Experimental results

[lab-measured] Y3Fe3.66Ga1.34O12 (along [100], 300 K): saturation magnetostriction = -0.15 10⁻⁶
[lab-measured] Ti0.10Fe2.90O4 (along [111], 173 K): saturation magnetostriction = 81 10⁻⁶